Task: give the experimental result for Ca3SiO5 (M3, subcell of the M3 superstructure).
Answer: unit cell a = 12.235 Å, b = 7.073 Å, c = 9.298 Å

Q: What unit cell has been measured for LiBrO3 (probably NaIO3 type)?
A: a = 5.06 Å, b = 5.99 Å, c = 7.86 Å.

Task: give the experimental result for CaAl2Si2O7(OH)2(H2O) (lawsonite).
Answer: unit cell a = 8.787 Å, b = 13.123 Å, c = 5.836 Å

Q: What unit cell has been measured for Cu2ZnSnS4 (I-4, film, kesterite, Cu-poor, Zn-rich polycrystalline film)?
A: a = 5.433 Å, c = 10.831 Å.

Q: What unit cell has been measured for Fe2B(PO4)3 (hexagonal)?
A: a = 8.035 Å.

Task: give the experimental result for Ag3P3O9(H2O) (triclinic).
Answer: unit cell a = 7.78 Å, b = 9.24 Å, c = 7.78 Å

Task: give the experimental result for InSb (tetragonal, A5 disordered (uncertain), metastable phase).
Answer: unit cell a = 5.72 Å, c = 3.18 Å

Q: What unit cell has been measured for CoS2 (Pa-3, pyrite type)?
A: a = 5.52 Å.

Q: What unit cell has been measured for Rb4Au7Sn2?
A: a = 6.801 Å, c = 29.09 Å.

Q: What unit cell has been measured for MnTiO3 (R-3c, MnTiO3 II, disordered ilmenite (high-pressure form, quenched))?
A: a = 5.205 Å, c = 13.699 Å.

Task: give the experimental result for LiMnN (tetragonal).
Answer: unit cell c = 6.625 Å

Q: What unit cell has been measured for FeSn2 (tI12)?
A: a = 6.53 Å.